Experimental results

AlSb (F-43m, 3e+16 carriers per cm³, zincblende, p-type, 195 K) by measurement -> hole mobility 740 cm²/(V s)
Cs3Sb (cubic) by measurement -> hole mobility 10 cm²/(V s)
GaP (relatively pure samples, Hall, 300 K) by measurement -> hole mobility 140 cm²/(V s)
Ge (1e+13 carriers per cm³, high purity, p-type, 300 K) by measurement -> hole mobility 2000 cm²/(V s)
Ge (majority carrier, lightly doped, 300 K) by measurement -> hole mobility 1900 cm²/(V s)
PbSe (Fm-3m, cubic, 77 K) by measurement -> hole mobility 13700 cm²/(V s)
Hg0.81Cd0.19Te (p-type, 77 K) by measurement -> hole mobility 1400 cm²/(V s)
Si (p-type, compensated, total dopant density 1e16 cm-3, read from chart, 300 K) by measurement -> hole mobility 410 cm²/(V s)
Bi2Te3 (298 K) by measurement -> hole mobility 515 cm²/(V s)
GaAs (film, 3.1e+18 carriers per cm³, p-type, MLE grown at 500 C, Hg lamp irradiation, Hall) by measurement -> hole mobility 103 cm²/(V s)
GaAs (1e+17 carriers per cm³, low field, doping density 1e17 cm-3, 300 K) by measurement -> hole mobility 250 cm²/(V s)
ZnO (film, 4.2e+17 carriers per cm³, p-type, N-doped, Zn3N2 oxidized at 700 C, Hall) by measurement -> hole mobility 0.098 cm²/(V s)